Experimental results

| compound | thermal conductivity [W/(m K)], experimental |
|---|---|
| CrN | 12.1 |
| W (473 K) | 142 |
| Cu (commercially pure grade CDA110) | 394 |
| MgO (approximate, data scatter 20%, 756 K) | 20 |